composition, source, core-level binding energy [eV]
"AlAg2 (3d5/2, for Ag)", lab-measured, 368.7